Reported measurements

## Al (approximate typical value)
Experimental results
bulk modulus: 75 GPa

## N2 (δ, high-pressure phase, zero-pressure value)
Experimental results
bulk modulus: 3 GPa

## MnF2 (P42/mnm, rutile, adiabatic, Hill average of single-crystal constants, 300 K)
Experimental results
bulk modulus: 89 GPa

## Ti2AlN (MAX phase, hexagonal)
Experimental results
bulk modulus: 169 GPa

## RbBr (isothermal)
Experimental results
bulk modulus: 13 GPa

## CaMgSi2O6 (diopside, Reuss average from single-crystal elastic constants)
Experimental results
bulk modulus: 108 GPa

## Zn (P63/mmc, hcp, isothermal)
Experimental results
bulk modulus: 60 GPa

## Zn (adiabatic, from linear fit to elastic data, 691 K)
Experimental results
bulk modulus: 55 GPa

## CsI
Experimental results
bulk modulus: 12 GPa

## MgAl2O4 (Fd-3m, spinel, natural crystal, adiabatic, before heat treatment, 999 K)
Experimental results
bulk modulus: 191 GPa

## Cu
Experimental results
bulk modulus: 134 GPa

## NH4Cl (solid, 290 K)
Experimental results
bulk modulus: 18 GPa

## Mg2SiO4 (wadsleyite, isothermal)
Experimental results
bulk modulus: 165 GPa

## La (300 K)
Experimental results
bulk modulus: 30 GPa

## K (Im-3m, bcc, 298 K)
Experimental results
bulk modulus: 3.1 GPa

## AgI (P63mc, wurtzite, adiabatic, Hill average of measured single-crystal constants, 298 K)
Experimental results
bulk modulus: 24 GPa